Reported measurements

- TiO (Fm-3m, NaCl type, nearest cation-cation distance; usually many vacancies on both sublattices, for Ti-Ti): bond length (experimental) 2.94 Å
- ZnMn3O7(H2O)3 (one of two listed Mn-O distances, for Mn-O): bond length (experimental) 1.96 Å
- FeSe (P63/mmc, NiAs type, for Fe-Fe): bond length (experimental) 2.92 Å
- CdOHCl (CdOHCl type, for Cd-Cl): bond length (experimental) 2.69 Å
- Pd3B (Pnma, cementite type, for Pd-B): bond length (experimental) 2.17 Å
- (NH4)2CuCl4(H2O)2 (for Cu-O): bond length (experimental) 1.99 Å
- AlN (for Al-N): bond length (experimental) 1.9 Å
- Ga (orthorhombic, for Ga-Ga, 298 K): bond length (experimental) 2.484 Å
- BaSn(PO4)2 (C2/m, yavapaiite type, shortest of several distances, for Sn-O, 298 K): bond length (experimental) 1.988 Å
- TiO2 (P42/mnm, rutile, apical bonds, for Ti-O): bond length (experimental) 1.98 Å
- Ba2CuV2F12 (P-1, shortest, terminal F, single V octahedron, for V-F): bond length (experimental) 1.894 Å
- Cd2(PO4)F (mean over PO4 tetrahedra, for P-O): bond length (experimental) 1.537 Å
- SrAg2Ge2 (I4/mmm, ThCr2Si2 type, for Ge-Ge): bond length (experimental) 2.48 Å
- (NH3OH)Cl (solid, monoclinic, for N-O): bond length (experimental) 1.45 Å
- RbBr (Fm-3m, rocksalt, for Rb-Br): bond length (experimental) 3.418 Å
- ZnSb (Pbca, for Sb-Sb): bond length (experimental) 2.81 Å